C (Fd-3m, diamond, long-wavelength electronic limit) | experimental | refractive index 2.4
Pu (at 546.1 nm, bulk) | experimental | refractive index 2.07
NaH2AsO4(H2O) (at 671 nm, orthorhombic, middle principal value) | experimental | refractive index 1.5494
Ba(UO2)2(PO4)2(H2O)6 (P4/nmm, at 589 nm, meta-uranocircite II, tetragonal, in the basal plane) | experimental | refractive index 1.626
ZrO2 (film, at 550 nm, listed for 30 C, probably substrate temperature) | experimental | refractive index 1.97
SbI3 (R-3, at 671 nm, along c) | experimental | refractive index 2.36
FeSiF6(H2O)6 (at 589 nm, along c) | experimental | refractive index 1.385
ZnAl2O4 (cubic) | experimental | refractive index 1.78
K2Ca(CO3)2 (R-3, at 589 nm, buetschliite, in the basal plane) | experimental | refractive index 1.595
Na3Fe(SO4)3(H2O)3 (at 589 nm, in the basal plane) | experimental | refractive index 1.558
Hg6Si2O7 (at 589 nm, greatest principal value) | experimental | refractive index 2.58
Ca(UO2)2(AsO4)2(H2O)8 (P4/nmm, at 589 nm, meta-uranospinite, biaxial sample, middle principal value) | experimental | refractive index 1.619
CdS (at 589 nm) | experimental | refractive index 2.514
LiNdP4O12 (at 589 nm) | experimental | refractive index 1.585
CsI (at 530 nm, Tl-doped scintillator) | experimental | refractive index 1.78
Au (at 550 nm) | experimental | refractive index 0.25
KH2PO4 (at 450 nm, along c) | experimental | refractive index 1.4756
GaF3 (at 589 nm) | experimental | refractive index 1.457
MgCO3 (at 589 nm, trigonal, higher of two listed values) | experimental | refractive index 1.7
BaZrSi3O9 (at 589 nm, bazirite, along c) | experimental | refractive index 1.685
TiO2 (at 1.4e+06 nm, millimetre-wave) | experimental | refractive index 9.4
ScOH(NO3)2(H2O)3 (at 589 nm, least principal value) | experimental | refractive index 1.464
Cu3(AsO4)2 (P21, at 589 nm, lammerite, middle principal value) | experimental | refractive index 1.9
BeAl2O4 (at 589 nm, chrysoberyl, synthetic alexandrite, Czochralski-grown, colour-change doped, greatest principal value) | experimental | refractive index 1.749
TlClO4 (at 589 nm, middle principal value) | experimental | refractive index 1.6445
ZrO2 (at 589 nm, cubic, cubic zirconia) | experimental | refractive index 2.18
CuCaSiO4(H2O)2 (at 589 nm, stringhamite, least principal value) | experimental | refractive index 1.709
Cu2(UO2)3(OH)10(H2O)5 (at 589 nm, roubaultite, greatest principal value) | experimental | refractive index 1.84
Mg5(CO3)4(OH)2(H2O)4 (at 589 nm, hydromagnesite, middle principal value) | experimental | refractive index 1.527
Cu(UO2)2(AsO4)2(H2O)8 (at 589 nm, metazeunerite, in the basal plane) | experimental | refractive index 1.65
La2(SO4)3(H2O)9 | experimental | refractive index 1.564
Na3CaSO4Si3Al3O12 (at 589 nm, hauynite) | experimental | refractive index 1.4961